[measured] PbNb2O6 (at ultrasonic frequency, along poling direction, 298 K): static permittivity = 225